The conduction band of LiGaTe2 lies approximately 2.31 eV above its valence band. Se0.5Te0.5 is a semiconductor. Its band gap is 0.75 eV.